Table 8. Band gap of some solids
Material	E_g (eV)
FeAs₂	0.2
GaAs0.5Sb0.5	0.81